Experimental results

Q: What superconducting temperature has been measured for Nb0.929Ga0.071 (Nb-base solid solution, 5.4 wt.% Ga)?
A: 7 K.

Q: What superconducting temperature has been measured for YBa2Cu3O6.5 (ceramic, approximate value)?
A: 54 K.

Task: give the experimental result for Pd2Zr0.9Nb0.1Al (Fm-3m, L2_1 Heusler, transition midpoint).
Answer: superconducting temperature 2.1 K

Q: What superconducting temperature has been measured for YBa2Cu3O7 (approximate, typical of rare-earth cuprate class)?
A: 90 K.